Reported measurements

composition & method & bulk modulus [GPa] \\
\hline
Sb2S3 & experiment & 26.9 \\
Os (300 K) & experiment & 405.2 \\
Ni (approximate) & experiment & 170 \\
InAs (300 K) & experiment & 59.1 \\